Reported measurements

RbCl (cubic, 300 K) was studied experimentally, and its elastic constant C12 equals 6.1 GPa. As measured, SrMoO4 is found to have an elastic constant C12 of 60 GPa. As measured, Ag (cubic, 298 K) is found to have an elastic constant C12 of 92 GPa. Ca3Al2(SiO4)1.74(H4O4)1.28 (hibschite, garnet, 298 K) was studied experimentally, and its elastic constant C12 equals 57 GPa. MgO (Fm-3m, periclase, 298 K) was studied experimentally, and its elastic constant C12 equals 95 GPa. As measured, InSb (150 K) is found to have an elastic constant C12 of 37 GPa. Rb (cubic, 298 K) was studied experimentally, and its elastic constant C12 equals 2.4 GPa. Fe (cubic) was studied experimentally, and its elastic constant C12 equals 135 GPa. Na0.44Ca0.56Al1.56Si2.44O8 (plagioclase, twinned natural crystal, treated as monoclinic) was studied experimentally, and its elastic constant C12 equals 52 GPa. Mg2SiO4 (γ) was studied experimentally, and its elastic constant C12 equals 112 GPa. Zr0.85Y0.15O1.925 (Fm-3m, fluorite, 298 K) was studied experimentally, and its elastic constant C12 equals 95 GPa. As measured, NaBr (295 K) is found to have an elastic constant C12 of 11 GPa. BeO (bromellite) was studied experimentally, and its elastic constant C12 equals 126 GPa. As measured, BaF2 (cubic, adiabatic, 298 K) is found to have an elastic constant C12 of 38 GPa. Li (155 K) was studied experimentally, and its elastic constant C12 equals 12 GPa.